Measurements on Li2GeS3 (amorphous, glass, dc conductivity, for Li) yield an activation energy of ionic conduction of 0.51 eV.
By experiment, one obtains for La0.9Sr0.1Ga0.7Al0.1Mg0.2O2.85 (ceramic, perovskite, from total electrical conductivity, for O) an activation energy of ionic conduction of 1.23 eV.